Laboratory data

In the laboratory, PbNb0.5Fe0.5O3 (ceramic) shows a ferroelectric Curie temperature of 369 K.

According to lab measurements, Ba2KTa5O15 (tungsten bronze) has a ferroelectric Curie temperature of 60 K.

According to lab measurements, Pb(Sc0.5Nb0.5)O3 (rhombohedral perovskite, relaxor) has a ferroelectric Curie temperature of 363 K.

According to lab measurements, Tb0.5Eu0.5MnO3 (polycrystal, perovskite) has a ferroelectric Curie temperature of 28 K.

In the laboratory, PbTi0.48Zr0.52O3 (ceramic) shows a ferroelectric Curie temperature of 643 K.

According to lab measurements, SbSI (atmospheric pressure transition) has a ferroelectric Curie temperature of 292 K.

According to lab measurements, GeTe has a ferroelectric Curie temperature of 700 K.

According to lab measurements, RbHSO4 (second-order transition) has a ferroelectric Curie temperature of 258 K.